- Sr8YGe2Bi7Se24: band gap (measured) 0.2 eV
- InP (near room temperature): band gap (measured) 1.3 eV
- CaF2: band gap (measured) 12.2 eV
- TlPbI3 (indirect): band gap (measured) 2.3 eV
- Ga2O3: band gap (measured) 4.9 eV
- CdTe (direct, exciton reflectivity, 1.6 K): band gap (measured) 1.6 eV
- SnO2: band gap (measured) 3.6 eV
- C (Fd-3m, diamond, 293 K): band gap (measured) 5.5 eV
- Cu2I2Se6: band gap (measured) 1.9 eV
- CaO: band gap (measured) 7.0 eV
- CuFeS2 (I-42d, chalcopyrite, direct): band gap (measured) 0.6 eV
- AgBr (Fm-3m, sodium chloride structure): band gap (measured) 2.7 eV
- Cs2SnI3Br3: band gap (measured) 1.4 eV
- As2Se3 (indirect, optical absorption and photoconduction): band gap (measured) 2.0 eV
- Cu2O (cubic, 0 K): band gap (measured) 2.2 eV
- ZnS (0 K): band gap (measured) 3.7 eV